Experimental results

compound & method & band gap [eV] \\
\hline
SiC (R3m, 15R, 4 K) & experiment & 2.99 \\
HgS (red) & experiment & 2.07 \\
PbTe (above 400 K, where approximately constant, optical absorption edge) & experiment & 0.36 \\
AlSb (F-43m, zincblende, indirect, X valley, 0 K) & experiment & 1.7 \\
Mg2Si (polycrystal, thermal gap, extrapolated to 0 K, 0 K) & experiment & 0.7 \\
GaP (near room temperature) & experiment & 2.26 \\
AlAs (indirect, 300 K) & experiment & 2.16 \\
ZnS (F-43m, zincblende, direct, Γ15v to Γ1c) & experiment & 3.7 \\
Pr2O3 (film, grown by MBE) & experiment & 3.2 \\
KGaGeSe4 (monoclinic) & experiment & 2.32 \\
KLaZr0.3Ti0.7O4 (layered perovskite) & experiment & 3.91 \\
CuInSe2 (listed with 7.7 K photoluminescence data) & experiment & 1.03 \\
ZnSe (298 K) & experiment & 2.7 \\
Ru2Ge3 (HT, thermal gap) & experiment & 0.34 \\
GaN (P63mc, wurtzite, direct, low temperature) & experiment & 3.51 \\
Ba4Mn2Si2Te9 (orthorhombic) & experiment & 0.6 \\
Bi2Te3 (bulk, 298 K) & experiment & 0.13 \\
GaSb (direct, 300 K) & experiment & 0.75 \\
InN (P63mc, film, 6e+18 carriers per cm³, wurtzite, n-type, renormalised gap, Burstein-Moss shift removed, residual strain, spectroscopic ellipsometry) & experiment & 0.59 \\
GaN (P63mc, wurtzite, direct, unstrained, from exciton positions, 300 K) & experiment & 3.44 \\
As2Se3 & experiment & 2.0 \\
In0.5Ga0.5P (nearly fully disordered group III sublattice, approximate) & experiment & 1.9 \\
CdS (crystalline) & experiment & 2.3 \\
YbB66 (thermal gap from thermoelectric power, thermoelectric power vs temperature) & experiment & 1.1 \\